Be (standard enthalpy of formation of gaseous atoms) | measured | cohesive energy 77 kcal/mol
B (enthalpy of sublimation) | measured | cohesive energy 135 kcal/mol
CdBr2 (298 K) | measured | cohesive energy 156 kcal/mol
Os (heat of atomization at 298 K, 298 K) | measured | cohesive energy 187 kcal/mol
Te | measured | cohesive energy 50 kcal/mol
Ag (enthalpy of atomisation at 298 K, 298 K) | measured | cohesive energy 68 kcal/mol
Co (298 K) | measured | cohesive energy 102 kcal/mol
Ba (Im-3m, bcc, heat of atomization at 25 C, 298 K) | measured | cohesive energy 42 kcal/mol
C (graphite, enthalpy of atomization at 298 K, 298.15 K) | measured | cohesive energy 171 kcal/mol
Pu (enthalpy of atomisation at 298 K, 298.15 K) | measured | cohesive energy 82 kcal/mol
Mo (heat of sublimation at melting point) | measured | cohesive energy 150 kcal/mol
Cd (heat of sublimation at 0 K, 0 K) | measured | cohesive energy 27 kcal/mol
Li (enthalpy of sublimation to atoms) | measured | cohesive energy 37 kcal/mol
Ti (298 K) | measured | cohesive energy 112 kcal/mol
Cr (heat of atomization at 298 K, 298 K) | measured | cohesive energy 95 kcal/mol
Cu (fcc, sublimation heat at 0 K, 0 K) | measured | cohesive energy 82 kcal/mol
Pt (standard enthalpy of formation of gaseous atoms) | measured | cohesive energy 135 kcal/mol
Ho (P63/mmc, hcp, enthalpy of atomization, 298 K) | measured | cohesive energy 72 kcal/mol
CaSe | measured | cohesive energy 185 kcal/mol
Pd (sublimation enthalpy at 298 K, 298 K) | measured | cohesive energy 90 kcal/mol
In (body-centred tetragonal, atomization enthalpy at 298 K, 298 K) | measured | cohesive energy 57 kcal/mol
Sn (enthalpy of atomization at 298.15 K, 298 K) | measured | cohesive energy 72 kcal/mol
Cr (Im-3m, A2, heat of sublimation at 298 K, 298 K) | measured | cohesive energy 95 kcal/mol
Al (298 K) | measured | cohesive energy 75 kcal/mol